As measured, KLiO is found to have a unit cell of a = 8.618 Å, b = 6.403 Å, c = 6.417 Å.
As measured, SrRuO3 (orthorhombic perovskite) is found to have a unit cell of a = 5.57 Å, b = 5.53 Å, c = 7.85 Å.
NaFeF3 (post-perovskite (CaIrO3 type)) was studied experimentally, and its unit cell equals a = 3.138 Å, b = 10.209 Å, c = 7.459 Å.
As measured, Li3HfSe3 (cell with a doubled relative to the MX3 parent) is found to have a unit cell of a = 11.5 Å.
As measured, Ba7Ga4Sb9 (orthorhombic) is found to have a unit cell of a = 18.024 Å, b = 10.861 Å, c = 7.1 Å.
As measured, Al6Si2O13 (mullite, regression of lattice parameter data, value at 0 C, 273 K) is found to have a unit cell of a = 7.547 Å, b = 7.689 Å, c = 2.883 Å.
As measured, NaMn(H2PO3)3(H2O) is found to have a unit cell of a = 9.156 Å, b = 14.96 Å, c = 14.899 Å.
TiC0.921 (773 K) was studied experimentally, and its unit cell equals a = 4.332 Å.
Co9Se8 (Fm-3m, Co9S8 type) was studied experimentally, and its unit cell equals a = 10.431 Å.
Sr(Co0.5Re0.5)O3 (tetragonal perovskite) was studied experimentally, and its unit cell equals a = 7.88 Å, c = 7.98 Å.
PtCo (P4/mmm, L1_0, face-centred tetragonal cell) was studied experimentally, and its unit cell equals a = 3.793 Å, c = 3.675 Å.
MgAl2(SO4)4(H2O)22 (pickeringite) was studied experimentally, and its unit cell equals a = 20.8 Å, b = 24.2 Å, c = 6.17 Å.
As measured, CsHgPrSe3 (orthorhombic, 153 K) is found to have a unit cell of a = 4.339 Å, b = 15.74 Å, c = 11.244 Å.
As measured, Mn (γ (face-centred tetragonal)) is found to have a unit cell of a = 3.774 Å, c = 3.533 Å.
As measured, CdS (cubic, 300 K) is found to have a unit cell of a = 5.825 Å.
As measured, LuFe4P12 (Im-3, filled skutterudite) is found to have a unit cell of a = 7.777 Å.
As measured, Tl3Pb (cubic) is found to have a unit cell of a = 4.88 Å.
As measured, Ca2Sb2O7 (Fd-3m, pyrochlore) is found to have a unit cell of a = 10.32 Å.
Ta2O5 (β, orthorhombic) was studied experimentally, and its unit cell equals b = 44.019 Å.
As measured, LaTaO4 (nM (monoclinic)) is found to have a unit cell of a = 7.76 Å, b = 5.58 Å, c = 7.81 Å.
Tl4PbSe3 (tetragonal) was studied experimentally, and its unit cell equals c = 12.687 Å.
Rb2ThO3 (hexagonal) was studied experimentally, and its unit cell equals a = 3.75 Å, c = 19.7 Å.
As measured, Ca2B5O8(OH)2Cl (hilgardite) is found to have a unit cell of a = 6.31 Å, b = 11.33 Å, c = 11.44 Å.
As measured, MnTi2O4 (Fd-3m, powder, spinel) is found to have a unit cell of a = 8.6 Å.
V3B2 was studied experimentally, and its unit cell equals a = 5.746 Å, c = 3.032 Å.
As measured, WO3 (δ (triclinic, P-1), 293 K) is found to have a unit cell of a = 7.313 Å, b = 7.525 Å, c = 7.689 Å.
As measured, Ag2HgI4 (F-43m, zincblende, high-temperature form, cations randomly distributed) is found to have a unit cell of a = 6.38 Å.
CoPtF6 (R-3, powder, LiSbF6 type) was studied experimentally, and its unit cell equals a = 5 Å, c = 13.82 Å.
As measured, K2SrNi(NO2)6 (J2_1 or related) is found to have a unit cell of a = 10.49 Å.
InTe (I4/mcm, TlSe type (B37)) was studied experimentally, and its unit cell equals a = 8.42 Å, c = 7.12 Å.
Hf (P63/mmc, hcp, 298 K) was studied experimentally, and its unit cell equals a = 3.2 Å, c = 5.07 Å.
As measured, CaMg(CO3)2 (R-3, dolomite) is found to have a unit cell of a = 4.8 Å, c = 16 Å.